Experimental results

formula & method & superconducting temperature [K] \\
\hline
Rb2CsC60 (fcc) & experiment & 33 \\
Ta (Im-3m, bcc) & experiment & 4.483 \\
HgBa2CaCu2O6 (P4/mmm, tetragonal, oxygen content 6+delta) & experiment & 123 \\
Nb3In & experiment & 9.2 \\
Nb0.77Al0.23 (Pm-3n, A15, arc-melted) & experiment & 18.6 \\
Hg (solid, zero field) & experiment & 4.16 \\
Bi2Sr2Ca2Cu3O10 (BSCCO 2223) & experiment & 107 \\
Ba2CaCu2O6 & experiment & 90 \\
Bi2Pb0.3Sr2Ca2Cu3O10.2347 (ceramic, Bi-2223, nominal composition, sample also contains Bi-2212) & experiment & 112 \\
BaPb0.76Bi0.24O3 (perovskite, onset, transition width 1.8 K, at 1.6 G) & experiment & 11.7 \\
MoN & experiment & 14.8 \\
YBa2Cu3O7 (oxygen content 7-x) & experiment & 93 \\